By experiment, one obtains for WTe2 (orthorhombic, Pnm2_1 setting) a unit cell of a = 6.282 Å, b = 3.496 Å, c = 14.07 Å.
Measurements on ZnCr2Se4 (Fd-3m, spinel) yield a unit cell of a = 10.494 Å.
By experiment, one obtains for NbC0.965 (cubic) a unit cell of a = 4.469 Å.
Measurements on Mn3N2 (tetragonal) yield a unit cell of a = 4.2 Å, c = 4.03 Å.
By experiment, one obtains for NaLaTiO4 (tetragonal) a unit cell of a = 3.76 Å, c = 12.95 Å.
By experiment, one obtains for ScAlZn7O10 (R-3m, (1,7)-type) a unit cell of a = 3.247 Å, c = 72.19 Å.
By experiment, one obtains for Sr2Co2O5 (Pm-3m, disordered cubic perovskite, high-temperature phase, forms at 920-940 C) a unit cell of a = 3.953 Å.
Measurements on Tl3VS4 (I-43m) yield a unit cell of a = 7.51 Å.
By experiment, one obtains for GaSb (cubic, 298 K) a unit cell of a = 6.094 Å.
Measurements on Fe72.5Ga27.5 (Im-3m, A2 (bcc)) yield a unit cell of a = 2.929 Å.
Measurements on PuBe13 (Fm-3c, polycrystal, NaZn13 type) yield a unit cell of a = 10.273 Å.
Measurements on Ce4Pt12Sn25 (Im-3) yield a unit cell of a = 12.281 Å.